{"formula": "K (standard enthalpy of atomization, 298 K)", "source": "measured", "cohesive energy [kJ/mol]": 90}
{"formula": "KOH (enthalpy of atomisation at 298 K, 298 K)", "source": "measured", "cohesive energy [kJ/mol]": 980.82}
{"formula": "Cs (sublimation energy at 298 K, 298 K)", "source": "measured", "cohesive energy [kJ/mol]": 77.6}
{"formula": "Fe (enthalpy of atomization)", "source": "measured", "cohesive energy [kJ/mol]": 418}
{"formula": "Ca (Fm-3m, fcc)", "source": "measured", "cohesive energy [kJ/mol]": 176.26}
{"formula": "Re (P63/mmc, hcp, enthalpy of atomisation at 298 K, 298 K)", "source": "measured", "cohesive energy [kJ/mol]": 769.9}
{"formula": "Cd (atomisation enthalpy at 298 K from standard-state element, 298 K)", "source": "measured", "cohesive energy [kJ/mol]": 111.8}
{"formula": "Pb (standard enthalpy of sublimation, not 0 K)", "source": "measured", "cohesive energy [kJ/mol]": 195}